| composition | formation enthalpy [kJ/mol], measured |
|---|---|
| V5Al8 (298 K) | -293 |
| CeBr3 (hexagonal, 298 K) | -887 |
| NiO (α, NaCl type, 298 K) | -241 |
| S2O7 (298 K) | -813.5 |
| Ho2O3 (cubic, 298 K) | -1880.9 |
| InS (298 K) | -140.6 |
| MnS2 (hauserite, 298.15 K) | -223.8 |
| Rh2O3 (298 K) | -383 |
| KFe3(AlSi3O10)(OH)2 (annite, 298.15 K) | -5155.5 |
| Ce2C3 (cubic, 298 K) | -176.6 |
| Li3PO4 (orthorhombic) | -2092 |
| Cd3As2 (tetragonal, 298 K) | -41.84 |
| CdO (298 K) | -254.8 |
| FeS2 (298 K) | -171.6 |
| LiAlSiO4 (298 K) | -2124.2 |
| ReO2 (orthorhombic, 298 K) | -449 |